Experimental results

[measured] (NH4)2CuBr4(H2O)2 (P42/mnm, K2CuCl4·2H2O type): magnetic order = ferromagnetic
[measured] CePt: magnetic order = ferromagnetic